Measured properties

In the laboratory, FeS (orthorhombic, to monoclinic, high-pressure phase sequence) shows a transition pressure of 9 GPa.
According to lab measurements, Ge (I41/amd, β-Sn, to simple hexagonal) has a transition pressure of 77.7 GPa.
In the laboratory, Ge (hP1-BiIn type, to oC16-Si type; lower stability limit of new phase, 298 K) shows a transition pressure of 102 GPa.
In the laboratory, Se (trigonal, to metallic state) shows a transition pressure of 23 GPa.
In the laboratory, CdS (P63mc, wurtzite, to rock-salt structure, typical transformation condition, 293 K) shows a transition pressure of 3 GPa.
According to lab measurements, UBi (Fm-3m, NaCl type, to CsCl type, 298 K) has a transition pressure of 5 GPa.
According to lab measurements, InAs (F-43m, zincblende, to rock-salt, on loading) has a transition pressure of 7.6 GPa.
In the laboratory, La (hR24, to c (cubic close-packed)) shows a transition pressure of 60 GPa.